- S (S8 molecular crystal, along perpendicular to (111), drift, 300 K): hole mobility (measured) 10 cm²/(V s)
- Bi2Te3 (R-3m, tetradymite, 298 K): hole mobility (measured) 680 cm²/(V s)
- GaN (3.8e+16 carriers per cm³, p-type, Mg-doped, ammonothermal, annealed in N2 at 1100 C, 298 K): hole mobility (measured) 6 cm²/(V s)
- Al0.04Ga0.96Sb (p-type, 1e17 to 1e18 cm-3, 300 K): hole mobility (measured) 357 cm²/(V s)
- Cu1.8S (cubic digenite, 673 K): hole mobility (measured) 1.7 cm²/(V s)
- Cu2S: hole mobility (measured) 30 cm²/(V s)
- SiC (4H): hole mobility (measured) 115 cm²/(V s)
- CdS (highly resistive crystals, 300 K): hole mobility (measured) 15 cm²/(V s)
- MoS2 (film, 3.1e+20 carriers per cm³, degenerately Nb-doped p-type, few-layer film, Hall, 298 K): hole mobility (measured) 8.5 cm²/(V s)
- Bi2Te3 (majority carrier, lightly doped, 300 K): hole mobility (measured) 400 cm²/(V s)
- CdTe (undoped, 300 K): hole mobility (measured) 100 cm²/(V s)
- GaSb (film, undoped p-type, MOVPE layer on GaAs, Hall, 77 K): hole mobility (measured) 4300 cm²/(V s)
- PbTe (Fm-3m, rock-salt, 300 K): hole mobility (measured) 780 cm²/(V s)
- CuGaSe2 (3.5e+18 carriers per cm³, grown by iodine transport, Hall): hole mobility (measured) 60.3 cm²/(V s)
- Si (highest-quality undoped, 300 K): hole mobility (measured) 450 cm²/(V s)
- Si0.83Ge0.17 (film, p-type, acceptors 0.69e19 cm-3, strained on Si, MBE, in-plane, drift, 300 K): hole mobility (measured) 65 cm²/(V s)
- Pb0.975K0.025Te0.70Se0.25S0.05 (7.7e+19 carriers per cm³, Hall, 298 K): hole mobility (measured) 166.44 cm²/(V s)
- BaCu2S2 (film, α): hole mobility (measured) 3.5 cm²/(V s)
- GaP (approximate value, 298 K): hole mobility (measured) 120 cm²/(V s)
- GaSb (pure material, phonon-limited, 300 K): hole mobility (measured) 850 cm²/(V s)
- Ge (p-type, Ga-doped, 297 K Hall coefficient 120 cm3/C, Hall, 77 K): hole mobility (measured) 3760 cm²/(V s)
- Si (purest material available, 300 K): hole mobility (measured) 425 cm²/(V s)
- SiC (P63mc, 6H, maximum, 300 K): hole mobility (measured) 90 cm²/(V s)
- GaP (F-43m, sphalerite, 293 K): hole mobility (measured) 150 cm²/(V s)